Values from experiment

## Pb0.5Cr5Se8 (monoclinic)
Measured results
unit cell: a = 18.72 Å, b = 7.188 Å, c = 8.951 Å